As measured, MgAl(SO4)2F(H2O)14 (at 589 nm, svyazhinite, least principal value) is found to have a refractive index of 1.423.
As measured, KH2PO4 (I-42d, tetragonal, along c) is found to have a refractive index of 1.4599.
As measured, Mn9Mg4Zn2As2Si2O17(OH)14 (R-3c, at 589 nm, mcgovernite, in the basal plane) is found to have a refractive index of 1.757.
Mg5.11Fe1.89Si8O22F2 (at 589 nm, cummingtonite, monoclinic, middle principal value) was studied experimentally, and its refractive index equals 1.613.
(CaO)2(Al2O3)(H2O)5 (at 589 nm, along c) was studied experimentally, and its refractive index equals 1.524.
CaSiO3 (at 589 nm, parawollastonite (wollastonite-2M, monoclinic), least principal value) was studied experimentally, and its refractive index equals 1.618.
Na3Mg(PO4)(CO3) (P21/m, at 589 nm, bradleyite, middle principal value) was studied experimentally, and its refractive index equals 1.546.
As measured, K0.011Na0.473Ca0.516Al1.516Si2.484O8 (at 589 nm, plagioclase, natural, unheated, greatest principal value) is found to have a refractive index of 1.5598.
As measured, Au (at 400 nm, 298 K) is found to have a refractive index of 1.5689.
As measured, MgF2 (at 632.8 nm, 298 K) is found to have a refractive index of 1.383.
As measured, Be3Al2Si6O18 (at 589 nm, beryl, synthetic emerald, greatest principal value) is found to have a refractive index of 1.563.
As measured, NaCaB5O9(H2O)5 (at 589 nm, probertite, least principal value) is found to have a refractive index of 1.514.
KAl3Si3O10(OH)2 (at 589 nm, muscovite, middle principal value) was studied experimentally, and its refractive index equals 1.587.
C (amorphous, film, at 2000 nm, ion-bombarded a-C, 52% sp3) was studied experimentally, and its refractive index equals 2.75.
Si (amorphous, film, hydrogenated, 17% H2) was studied experimentally, and its refractive index equals 3.074.
CaNi(CN)4(H2O)5 (at 589 nm, middle principal value) was studied experimentally, and its refractive index equals 1.617.
CaCuSi4O10 (at 589 nm, along c) was studied experimentally, and its refractive index equals 1.59.
As measured, MgCrO4(H2O)7 (at 589 nm, middle principal value) is found to have a refractive index of 1.55.
As measured, (UO2)Si7O15 (at 589 nm, uranosilite, greatest principal value) is found to have a refractive index of 1.584.
Li3PO4 (at 589 nm, least principal value) was studied experimentally, and its refractive index equals 1.55.
MgSiO3 (P21/c, at 589 nm, low-clinoenstatite, least principal value) was studied experimentally, and its refractive index equals 1.65.
BaCa(CO3)2 (at 589 nm, barytocalcite, middle principal value) was studied experimentally, and its refractive index equals 1.684.
LiKPt(CN)4(H2O)3 (at 589 nm, least principal value) was studied experimentally, and its refractive index equals 1.6183.
AlSb (F-43m, zincblende, at band-gap photon energy, 298 K) was studied experimentally, and its refractive index equals 3.4.